Experiment gives Pb13CuSb7S24 (Pmn21, at 580 nm, R2 of bireflectance pair, polished section) a reflectance of 45 %.